Measured properties

compound	reflectance (experimental) [%]
Cu (film, at 10000 nm, normal incidence, mirror coating)	98.9